Laboratory data

As measured, PbNi0.01Se (polycrystal, 3.4e+19 carriers per cm³, face-centred cubic, n-type, Hall, 300 K) is found to have an electron mobility of 756 cm²/(V s).
As measured, GaN (film, PAMBE layer on MOCVD template, dislocation density 5e8 cm-2) is found to have an electron mobility of 1191 cm²/(V s).
As measured, Ga2O3 (C2/m, film, β, n-type, Si-doped, heteroepitaxial on 0° on-axis sapphire, Hall, 298 K) is found to have an electron mobility of 12.26 cm²/(V s).
CdTe (sphalerite, 298 K) was studied experimentally, and its electron mobility equals 1200 cm²/(V s).
As measured, GaAs (largest measured, nearly pure, 300 K) is found to have an electron mobility of 8800 cm²/(V s).
Ga2O3 (C2/m, 4.9e+18 carriers per cm³, β, Si-doped, EFG-grown, Hall, 298 K) was studied experimentally, and its electron mobility equals 93 cm²/(V s).
As measured, SiC (hexagonal (listed as wurtzite)) is found to have an electron mobility of 300 cm²/(V s).
As measured, GaN (P63mc, wurtzite, 300 K) is found to have an electron mobility of 1245 cm²/(V s).